Measured properties

compound, source, work function [eV]
Pt ((110) face), lab-measured, 5.5
Cs11O3 (approximate value), lab-measured, 1.4
Ni, lab-measured, 5
As, lab-measured, 4.8